formula & method & Debye temperature [K] \\
\hline
Zr (0 K) & experiment & 289 \\
Zn (best fit of Debye curve to heat capacity over the range, calorimetric, 33 to 673 K) & experiment & 235 \\
Pb (limit as T approaches 0 K) & experiment & 105 \\
Bi2Te3 (R-3m, trigonal) & experiment & 165 \\
Gd (elastic, 298 K) & experiment & 172 \\
Ti0.75Mo0.25 (Im-3m, bcc (β), calorimetric) & experiment & 320 \\
Rb (from heat capacity at T near half the Debye temperature, calorimetric) & experiment & 60 \\
Ag (from specific heat at moderately high temperatures, calorimetric) & experiment & 220 \\
V2.97Si (calorimetric) & experiment & 340 \\
Nd (from specific heat at T near half the Debye temperature, calorimetric) & experiment & 150 \\
Ta & experiment & 240 \\
La (β, calorimetric) & experiment & 140 \\